Measured properties

| compound | piezoelectric coefficient d31 [pC/N], experimental |
|---|---|
| PbNb2O6 (ceramic, poled, ultrasonic frequency, 298 K) | -9 |
| Ba0.917Ca0.083TiO3 (ceramic, tetragonal perovskite, poled) | -58 |